Experimental results

composition, source, Young's modulus [GPa]
"Bi (polycrystal, cast rod)", measured, 31.87
"SiC (ceramic, porosity 0 to 5%, 294 K)", measured, 469